composition, source, linear thermal expansion coefficient [10⁻⁶/K]
"Y2W3O12 (approximate, from ball-milled powder, 423 to 923 K)", experimental, -7.1